compound	melting point (measured) [°C]
AlSb (F-43m, zinc-blende)	1060
CsAl(SO4)2(H2O)12	122
Ta (polycrystal, commercially pure)	3000
AsS (β)	307
WOF4 (monoclinic)	106
NaCl	807
W (Im-3m, A2)	3380
Cu (polycrystal, electrolytic tough pitch copper, about 99.95% Cu)	1080
NaMnO4(H2O)3 (congruent melting of hydrate)	36
PbWO4 (I41/a, stolzite)	1130
Cr7C3 (P31c, hexagonal, incongruent)	1780
XePtF11 (approximate)	100
Tl4SiSe4	384
SeF6	-35
SiSe2	975
Co3B	1090